{"formula": "KH2PO4 (tetragonal -42m, unclamped, along c)", "source": "measured", "static permittivity": 21}
{"formula": "KI (long-wave electrical value)", "source": "measured", "static permittivity": 5.1}
{"formula": "KGaGe3O8 (P21/c, ceramic, P2_1/a, at ~13 GHz, 97% dense, 0.3 wt% H3BO3 sintering aid)", "source": "measured", "static permittivity": 5.5}
{"formula": "Ba2Ti9O20 (ceramic, at microwave frequency)", "source": "measured", "static permittivity": 40}
{"formula": "BaF2 (Fm-3m, fluorite, at 2 MHz)", "source": "measured", "static permittivity": 7.33}
{"formula": "BaZr0.25Ti0.75O3 (film, perovskite, zero bias field, epitaxial PLD film on (100) LaAlO3)", "source": "measured", "static permittivity": 413}
{"formula": "ZrO2 (film, at 1 MHz, as-deposited by sputtering, mixed orthorhombic and monoclinic, on Si)", "source": "measured", "static permittivity": 11.6}
{"formula": "SiC (6H, from infrared, along c, 298 K)", "source": "measured", "static permittivity": 10.03}
{"formula": "BeO (ceramic, unirradiated)", "source": "measured", "static permittivity": 6.8}
{"formula": "BaTiO3 (approximate, along c, 298 K)", "source": "measured", "static permittivity": 160}
{"formula": "Ca0.3Li0.35Sm0.35TiO3 (ceramic, microwave frequency)", "source": "measured", "static permittivity": 114}
{"formula": "SrTiO3 (ceramic, at 100 MHz, 298 K)", "source": "measured", "static permittivity": 304}
{"formula": "BaSnO3 (cubic perovskite)", "source": "measured", "static permittivity": 18}
{"formula": "SbSI (ferroelectric, free (constant stress), near the Curie point, along c, 291.05 K)", "source": "measured", "static permittivity": 7750}
{"formula": "InAs (at THz frequencies)", "source": "measured", "static permittivity": 14.6}
{"formula": "BaF2 (at 1 MHz)", "source": "measured", "static permittivity": 7.33}